Experimental results

## KNa2 (Laves phase)
Lab-measured results
melting point: 280 K

## TiN (cubic)
Lab-measured results
melting point: 3173 K

## CsNO3 (cubic)
Lab-measured results
melting point: 679 K

## LaI3
Lab-measured results
melting point: 1062 K